Researchers measured K2ReCl6 and found that its Néel temperature is 12 K.
Researchers measured GdCo2B2 and found that its Néel temperature is 22 K.
When Nd0.5Sr0.5MnO3 (perovskite, charge-ordered CE-type phase, on cooling from ferromagnetic state) is measured, the Néel temperature is 150 K.
When LaMnO3 (A-type antiferromagnetic) is measured, the Néel temperature is 139 K.
Researchers measured MnAlF5 (Ama2) and found that its Néel temperature is 2.4 K.
When UN is measured, the Néel temperature is 50 K.
When Mn3PdN (perovskite) is measured, the Néel temperature is 316 K.
Researchers measured YBa2Cu3O6 (tetragonal) and found that its Néel temperature is 410 K.